Reported measurements

formula, source, zone-centre TO phonon [cm⁻¹]
Ge (wafer), measured, 300.7
GaSb, measured, 234
"AlN (P63mc, wurtzite, E1, 298 K)", measured, 671.6
"C (Fd-3m, diamond, zone-centre Raman phonon, 100 K)", measured, 1350
"ZnSe (F-43m, zincblende, 80 K)", measured, 211
"Si (diamond, zone-centre optical phonon, LO-TO degenerate, zero pressure)", measured, 518.6
TlBr, measured, 47.8
"Si (diamond, B-doped (100) substrate)", measured, 520
"InN (F-43m, film, 2.2e+19 carriers per cm³, zincblende)", measured, 469.3
"CuCl (zincblende, 40 K)", measured, 158
"Pb0.724Sr0.276Se (film, SrSe-like mode)", measured, 147.5
Si, measured, 510